Values from experiment

| formula | hole mobility [cm²/(V s)], experimental |
|---|---|
| Bi0.3Sb1.7Te3 (polycrystal, 1.8e+19 carriers per cm³, p-type, 323 K) | 365 |
| PbTe (intrinsic, 298 K) | 800 |
| Si (1.3e+17 carriers per cm³, p-type substrate, Hall, 298 K) | 298 |
| ZnTe (cubic, 300 K) | 100 |
| Ta (Hall, 298 K) | 7.5 |
| InSb (300 K) | 730 |
| AlAs (approximate) | 100 |
| GaAs (film, 4.9e+19 carriers per cm³, p-type, Zn-doped, regular OMVPE growth, Hall) | 56 |
| Ge (intrinsic) | 1900 |
| Si (intrinsic, unstrained bulk) | 505 |
| GaS (p-type, under illumination, Hall, 298 K) | 5 |
| CdTe (polycrystal, p-type, melt-grown plate with Te inclusions, 298 K) | 51 |
| CdS (drift, 300 K) | 50 |
| CoSb3 (7e+16 carriers per cm³, skutterudite, 298 K) | 1800 |
| AlN (P63mc, wurtzite, doped, 290 K) | 14 |
| S (orthorhombic, approximate value) | 10 |
| La0.75Sr0.11Ca0.14MnO3 (film, paramagnetic insulating state, small-polaron hopping; carrier sign inferred from divalent doping, drift, 310 K) | 0.025 |
| GaAs (film, 3.4e+16 carriers per cm³, p-type, unintentionally doped, (111) epitaxial 26.4 um film on Czochralski spinel, Hall) | 320 |
| Sn (α, listed as (light) hole mobility, 298 K) | 2400 |
| ZnTe (F-43m, zincblende, typical moderately doped material, 300 K) | 50 |
| AlSb (F-43m, zincblende, p-type, hole density 1e16 cm-3 sample, 77 K) | 2000 |
| LaCuOSe (P4/nmm, film, 1.7e+21 carriers per cm³, epitaxial film, Mg-doped, 298 K) | 3.5 |
| Ge (Fd-3m, diamond, approximate, Hall, 300 K) | 2400 |
| Si (in high-purity n-type, drift, 300 K) | 500 |
| CdSnAs2 (I-42d, chalcopyrite, 298 K) | 250 |
| GeTe (R3m, 7e+20 carriers per cm³, rhombohedral, 300 K) | 70 |
| SrCu2O2 (p-type, activated transport) | 0.46 |
| PbTe (1.7e+19 carriers per cm³, p-type, carrier density from 77 K Hall coefficient, Hall, 77 K) | 6250 |
| GaSb (300 K) | 1420 |
| Ge (maximum (intrinsic or purest) value, 300 K) | 1900 |
| InSb (typical bulk value, 298 K) | 750 |
| PbS (fcc, 300 K) | 600 |